{"formula": "AgCl (face-centred cubic)", "source": "experimental", "band gap [eV]": 3.3}
{"formula": "Zn2GeO4 (300 K)", "source": "experimental", "band gap [eV]": 4.9}
{"formula": "BeO (P63mc, wurtzite)", "source": "experimental", "band gap [eV]": 10.6}
{"formula": "RuSbTe", "source": "experimental", "band gap [eV]": 0.5}
{"formula": "Cu2O (approximate)", "source": "experimental", "band gap [eV]": 2.0}
{"formula": "Ba4Ga4SnSe12 (tetragonal)", "source": "experimental", "band gap [eV]": 2.16}
{"formula": "CuInS2 (film, solar cell absorber)", "source": "experimental", "band gap [eV]": 1.5}
{"formula": "CuGaSe2 (film, lowest critical point, ellipsometry, 298 K)", "source": "experimental", "band gap [eV]": 1.69}